Measured properties

[measured] Tl2Ba2Ca2Cu3O10 (Tl-2223, 4f7/2, scraped in vacuum, for Tl): core-level binding energy = 118.2 eV
[measured] Co3O4 (2p3/2, for Co): core-level binding energy = 779.6 eV
[measured] KNCO (1s, for N): core-level binding energy = 398.3 eV
[measured] NH4NO3 (solid, 1s, nitrate nitrogen, for N): core-level binding energy = 405.7 eV